Reported measurements

formula & method & formation enthalpy [kJ/mol] \\
\hline
Mg5Hg2 (298 K) & experiment & -166 \\
Cr2O3 & experiment & -1143 \\
GeS & experiment & -76 \\
KMgPO4(H2O)6 (298 K) & experiment & -3724.3 \\